Values from experiment

Researchers measured Ge (for Ge, 973 to 1173 K) and found that its diffusion prefactor D0 is 87 cm²/s. Researchers measured Ag (for In, 553 to 838 K) and found that its diffusion prefactor D0 is 0.36 cm²/s.